Measured properties

compound, source, electron mobility [cm²/(V s)]
"SnO2 (film, 2.7e+20 carriers per cm³, F-doped, sprayed on Pyrex at 640 C)", experimental, 42
"GaAs (approximate, good-quality material)", experimental, 8000
"In2O3 (film, n-type, Ti-doped (2 wt% Ti target), sputtered, as-deposited, Hall, 298 K)", experimental, 19.2
"GaAs (intrinsic, 300 K)", experimental, 8800
"In2O3 (film, Ti-doped, spray pyrolysis film)", experimental, 120
"Si (film, 2e+20 carriers per cm³, polycrystalline film, phosphorus-doped by diffusion, approximate value)", experimental, 30
PbS (300 K), experimental, 800
"In0.486Ga0.514P (film, epitaxial on GaAs, slightly anisotropic transport, Hall, 175 K)", experimental, 8950
"Si (film, 3.5e+20 carriers per cm³, P-doped plasma-CVD, annealed at 900 C, 200 nm thick, vacancy-rich, Hall, 298 K)", experimental, 89.3
"Cd3As2 (tetragonal, n-type, vapor grown, 4 sublimations, Hall, 77 K)", experimental, 31000
"LaB6 (Hall, 298 K)", experimental, 32
"Fe3O4 (spinel, approximate value, carrier sign not stated explicitly, Hall, 298 K)", experimental, 0.5
"ZnO (film, 1.6e+18 carriers per cm³, n-type, grown at 60 mTorr oxygen on sapphire, Hall, 80 K)", experimental, 8.97
"CuGaSe2 (5e+16 carriers per cm³, n-type, Ge-implanted, annealed at 400 C with Zn)", experimental, 150
"Al0.22Ga0.78As (film, 1.7e+18 carriers per cm³, n-type, Sn-doped, MBE grown at 630 C, 300 K)", experimental, 868
"GaN (film, n-type, Si-doped, carrier density of order 10^18 cm-3, 298 K)", experimental, 220
"ZnO (film, 9.7e+19 carriers per cm³, n-type, P-implanted, unannealed, defective film, Hall, 298 K)", experimental, 0.727
GaN (approximate), experimental, 1000
"PbSe (lightly doped, 300 K)", experimental, 1400
"AlSb (near-intrinsic impurity level, 400 K)", experimental, 100
"ZnO (approximate bulk value, hydrothermal sample, Hall, 60 K)", experimental, 300
BP (298 K), experimental, 10
"SiC (P63mc, film, 4H, lightly doped n-type epilayer, 298 K)", experimental, 851
"GaN (film, 3e+19 carriers per cm³, n-type, undoped (11-20) epitaxial film on sapphire, 4.8 um thick)", experimental, 75